- Fe73.7Si16.6Al9.7: resistivity (experimental) 88 μΩ cm
- In (conductivity, 273 K): resistivity (experimental) 8.368 μΩ cm